Reported measurements

MnO2 (α, 2p3/2, first of two components, H+ form, for Mn) | experimental | core-level binding energy 642 eV
W (4d5/2, for W) | experimental | core-level binding energy 242.9 eV